Measured properties

composition	cohesive energy (measured) [kcal/mol]
Li (enthalpy of formation of gaseous atoms at 298 K, 298 K)	38.6
Rh (heat of sublimation)	132.5
ZrB2 (2280 K)	467
Zr (heat of formation of monatomic gas)	146
CuBr (four-coordinate structure)	133
Eu (enthalpy of atomization at 300 K, 300 K)	43
CaO	254
Re	184
Cd (sublimation energy at 25 C, 298 K)	26.97
Pb (corrected to 0 K, 0 K)	51
Mo (Im-3m, bcc, atomization enthalpy at 298 K, 298 K)	157
Xe (fcc, heat of sublimation)	3.76